Measured properties

BaTiO3 (perovskite, cubic Pm3m to tetragonal P4mm transition) by measurement -> ferroelectric Curie temperature 393 K
Ba2.14Li0.71Ta5O15 (tungsten bronze) by measurement -> ferroelectric Curie temperature 185 K
BaTiO3 (first-order transition) by measurement -> ferroelectric Curie temperature 393 K
BiFeO3 by measurement -> ferroelectric Curie temperature 1100 K
RbH2PO4 by measurement -> ferroelectric Curie temperature 147 K
Na0.5Bi2.5Nb2O9 (Cmc21, ceramic, Aurivillius, A2_1am, approximate) by measurement -> ferroelectric Curie temperature 1040 K
SbSI (atmospheric pressure transition) by measurement -> ferroelectric Curie temperature 292 K
NaNO2 (Imm2, III, first-order transition from ferroelectric III to antiferroelectric phase II) by measurement -> ferroelectric Curie temperature 436 K